UO2SO4 (β, extrapolated from high-temperature measurements, 298.15 K) | measured | heat capacity 145 J/(mol K)
TiC (ceramic, cubic, 293 K) | measured | heat capacity 32.6 J/(mol K)
SiO2 (α-cristobalite, 298 K) | measured | heat capacity 44.3 J/(mol K)
Zn | measured | heat capacity 25.73 J/(mol K)
NaCl (rock salt, 291 K) | measured | heat capacity 51.4 J/(mol K)
Re (293 K) | measured | heat capacity 25.7 J/(mol K)
Si (mean over range, 273 to 373 K) | measured | heat capacity 20.7 J/(mol K)
Si3N4 (hexagonal) | measured | heat capacity 101 J/(mol K)